As measured, Rh (99% purity, 973 K) is found to have a Young's modulus of 315 GPa. As measured, Ir (Fm-3m, fcc) is found to have a Young's modulus of 538 GPa.